Experimental results

Experiments find that Pd (film, electrodeposited coating) has a microindentation hardness of 260 kgf/mm².
Experiment gives AgGaSe2 (I-42d, chalcopyrite) a microindentation hardness of 310 kgf/mm².
Experiments find that Co (projected-area hardness from both Knoop diagonals, 0.98 N load, high-purity metal) has a microindentation hardness of 250 kgf/mm².
Experiments find that Mo2B has a microindentation hardness of 2790 kgf/mm².
Experiments find that Nb4Si (hexagonal) has a microindentation hardness of 700 kgf/mm².
Experiments find that LaB4 (P4/mbm, (001) face, UB4 type, 50 g load) has a microindentation hardness of 2190 kgf/mm².
Experiment gives ScAl2 (load 50 g) a microindentation hardness of 765 kgf/mm².
Experiments find that Mo (film, electrodeposited from fused fluoride bath, columnar) has a microindentation hardness of 187 kgf/mm².
Experiments find that NbC (load 30 g) has a microindentation hardness of 1960 kgf/mm².
Experiments find that Co37.5Fe37.5B20Si5 (amorphous, as-quenched metallic glass) has a microindentation hardness of 920 kgf/mm².
Experiment gives Nb2C (film, brittle carbide layer grown on Nb at 1500 C) a microindentation hardness of 2640 kgf/mm².
Experiment gives VC (film, carbide layer grown on V at 1300-1400 C) a microindentation hardness of 1970 kgf/mm².
Experiments find that MnS (Fm-3m, α, synthetic) has a microindentation hardness of 170 kgf/mm².
Experiment gives CuGaTe2 (10 and 20 g loads) a microindentation hardness of 180 kgf/mm².
Experiments find that Al6Si2O13 (Pbam, mullite) has a microindentation hardness of 1500 kgf/mm².
Experiment gives TaC (cubic) a microindentation hardness of 1600 kgf/mm².